{"formula": "Ag3AsS3 (R3c, at 4620 nm, proustite, in the basal plane, 293 K)", "source": "measured", "refractive index": 2.7318}
{"formula": "Cu2(AsO4)(OH) (at 589 nm, olivenite, natural, Chuquicamata, middle principal value)", "source": "measured", "refractive index": 1.82}
{"formula": "KAlSi3O8 (C2/m, at 589 nm, sanidine, greatest principal value)", "source": "measured", "refractive index": 1.525}
{"formula": "BaTiO3 (at 633 nm, ferroelectric 4mm phase, in the basal plane)", "source": "measured", "refractive index": 2.437}
{"formula": "InAs (film, at 15000 nm)", "source": "measured", "refractive index": 3.2}
{"formula": "GeO2 (P3121, at 589 nm, trigonal, along c)", "source": "measured", "refractive index": 1.735}
{"formula": "Y0.99Nd0.01VO4 (I41/amd, at 1064 nm, zircon, Nd-doped, nominally 1 at%, along c)", "source": "measured", "refractive index": 2.168}
{"formula": "Na3Sc(SO4)3(H2O)5 (P63, at 589 nm, hexagonal, in the basal plane)", "source": "measured", "refractive index": 1.51}
{"formula": "Na3HP2O6(H2O)9 (at 589 nm, middle principal value, 298 K)", "source": "measured", "refractive index": 1.4738}
{"formula": "NiF2 (at 589 nm, tetragonal, along c)", "source": "measured", "refractive index": 1.561}
{"formula": "KH2PO4 (at 1500 nm, absolute, relative to vacuum, in the basal plane, 297.95 K)", "source": "measured", "refractive index": 1.4804}
{"formula": "RbH2PO4 (at 600 nm, in the basal plane, 298 K)", "source": "measured", "refractive index": 1.5}
{"formula": "CdS (average over directions)", "source": "measured", "refractive index": 2.5}
{"formula": "KH2PO4 (least principal value)", "source": "measured", "refractive index": 1.47}
{"formula": "ZrS2 (along c)", "source": "measured", "refractive index": 1.74}
{"formula": "NH4NH2SO3 (at 589 nm, least principal value)", "source": "measured", "refractive index": 1.526}
{"formula": "PbF2 (at 10600 nm)", "source": "measured", "refractive index": 1.625}
{"formula": "CuSO4(H2O)5 (at 589 nm, least principal value)", "source": "measured", "refractive index": 1.5141}
{"formula": "Si3N4 (amorphous, film, at 600 nm)", "source": "measured", "refractive index": 1.92}
{"formula": "Be3Al2Si6O18 (at 589 nm, beryl, mean index)", "source": "measured", "refractive index": 1.57}
{"formula": "CaMn3FeSi5O15 (P-1, at 589 nm, ferrorhodonite, natural sample, slightly off ideal composition, greatest principal value)", "source": "measured", "refractive index": 1.745}
{"formula": "H2MnAl(PO4)2(OH)(H2O)6 (at 589 nm, sinkankasite, middle principal value)", "source": "measured", "refractive index": 1.529}
{"formula": "BaCl2 (film, at 580 nm)", "source": "measured", "refractive index": 1.74}
{"formula": "B2O3 (amorphous, fusion-formed glass)", "source": "measured", "refractive index": 1.464}